| formula | superconducting temperature [K], measured |
|---|---|
| YBa2Cu3O7 (Pmmm, 123, maximum Tc; O7-delta) | 93 |
| Tl2Ba2Ca2Cu3O10 (oxygen-deficient, O10-delta, optimised) | 128 |
| NbN0.908 (Fm-3m, polycrystal, delta, B1 (rock-salt), sintered from powder, transition width 1.5 K) | 12.3 |
| Ti55Nb30Si15 (amorphous, melt-quenched amorphous alloy) | 4.9 |
| Bi2Sr2CaCu2O8 (film, 2212, as-grown epitaxial MBE film on SrTiO3(100), grown at 750 C, oxygen content not determined) | 69 |
| C8KHg (second-stage graphite intercalation compound, predominantly (2x2)R0 in-plane order) | 1.9 |
| LaFe4P12 (Im-3, filled skutterudite) | 4.6 |
| Ba0.6K0.4BiO3 | 34 |
| ErRh4B4 | 9 |
| H0.04Ta0.96 (body-centred cubic) | 3.62 |
| Mo2N (Pm-3m, Fe4N type) | 5 |
| Sm1.85Ce0.15CuO4 (I4/mmm, T', onset, slightly oxygen deficient (O4-y)) | 19 |
| La0.55Lu0.45 (hexagonal, La type) | 2.2 |
| Hf0.07Mo0.93C (Fm-3m, B1) | 8.2 |
| DyNi2B2C (transition complete) | 4.8 |
| Ti0.9Ir0.1 (bcc, homogenized at 1400 C) | 4 |